Measured properties

## CrI2 (Cmcm)
Measured results
density: 4.92 g/cm³